Reported measurements

- C (Fd-3m, diamond, approximate): breakdown field (experimental) 10 MV/cm
- SiC (4H, approximate critical field): breakdown field (experimental) 2 MV/cm
- SiO2 (amorphous, film, 12.5 nm gate oxide grown on bulk silicon): breakdown field (experimental) 11.5 MV/cm
- InAs: breakdown field (experimental) 0.04 MV/cm